Values from experiment

Cs2HfBr6 (298 K) by measurement -> formation enthalpy -1790 kJ/mol